[measured] Na2HAsO4(H2O)7 (at 589 nm, anisotropic crystal): refractive index = 1.4658
[measured] ZnO (film, at 632 nm, c-axis textured sol-gel film, 298 K): refractive index = 1.95
[measured] Be3Al2Si6O18 (at 589 nm, beryl, yellow variety, average, in the basal plane): refractive index = 1.575
[measured] SiO2 (at 589 nm, quartz, trigonal (called β in source), greatest principal value): refractive index = 1.55
[measured] MgSiO3 (at 589 nm, enstatite, middle principal value): refractive index = 1.652
[measured] Cs2Ca2V10O28(H2O)10 (at 589 nm, least principal value): refractive index = 1.755
[measured] NaNH2SO3 (at 589 nm, greatest principal value): refractive index = 1.501
[measured] Nd0.1Gd0.9Al3(BO3)4 (at 589.3 nm, along c): refractive index = 1.7122
[measured] Zn(BO2)2 (at 589 nm, greatest principal value): refractive index = 1.673
[measured] SiO2 (at 589 nm, chalcedony, mean over optical directions): refractive index = 1.54
[measured] BaTiO3 (at 632.8 nm, tetragonal, melt-grown, along c, 298 K): refractive index = 2.3637
[measured] LiNbO3 (at 589 nm, in the basal plane): refractive index = 2.3007
[measured] NiO (at 589 nm, cubic): refractive index = 2.37
[measured] Ca2Mg5Si8O22(OH)2 (at 589 nm, tremolite, single value listed): refractive index = 1.61
[measured] CuFe2(OH)2(PO4)2(H2O)4 (at 589 nm, greatest principal value): refractive index = 1.762
[measured] CaAl2Si2O8 (P-1, at 589 nm, anorthite, low temperature modification, synthetic, greatest principal value): refractive index = 1.5883
[measured] CaAl2Si2O8 (at 589 nm, anorthite, natural crystal, 97.6 mol% anorthite, greatest principal value): refractive index = 1.588
[measured] GaAs (at 1549 nm, intrinsic, 298 K): refractive index = 3.374
[measured] Ru(NH3)4(NO)(OH)Cl2 (least principal value): refractive index = 1.661
[measured] CdS (P63mc, at 589 nm, greenockite, natural mineral, in the basal plane): refractive index = 2.505
[measured] Ca3Al2O6(H2O)8 (at 589 nm, along c): refractive index = 1.502
[measured] As2S3 (amorphous, at 589 nm): refractive index = 2.58
[measured] MgSO4(H2O)7 (at 589 nm, epsomite, single value for anisotropic crystal): refractive index = 1.46
[measured] PbF2 (at 550 nm, 293 K): refractive index = 1.7722